## Al (commercial purity, 99.7% Al)
Lab-measured results
linear thermal expansion coefficient: 24 10⁻⁶/K

## KGd(WO4)2 (C2/c, along m)
Lab-measured results
linear thermal expansion coefficient: 11 10⁻⁶/K

## Al2O3 (ceramic, 99.5% alumina)
Lab-measured results
linear thermal expansion coefficient: 6.3 10⁻⁶/K

## Hf (200 K)
Lab-measured results
linear thermal expansion coefficient: 5.7 10⁻⁶/K

## Al2O3 (along a, 298 to 1273 K)
Lab-measured results
linear thermal expansion coefficient: 8 10⁻⁶/K

## Zn (polycrystal, chill cast, 293 to 573 K)
Lab-measured results
linear thermal expansion coefficient: 35.5 10⁻⁶/K

## TiB2 (polycrystal, purity > 98%, 296 K)
Lab-measured results
linear thermal expansion coefficient: 7.4 10⁻⁶/K

## BeO (ceramic, 99.5% purity, 298 to 673 K)
Lab-measured results
linear thermal expansion coefficient: 9 10⁻⁶/K